By experiment, one obtains for SiC (polycrystal, β, CVD, predominantly β, 0.1% porosity) a density of 3.2 g/cm³.
Measurements on Ca2(CO3)F2 (Pbcn, brenkite) yield a density of 3.1 g/cm³.
By experiment, one obtains for Ca5(PO4)3F (apatite, specific gravity of gem mineral) a density of 3.2 g/cm³.
Measurements on Al9BaNi2 (P6/mmm) yield a density of 3.8 g/cm³.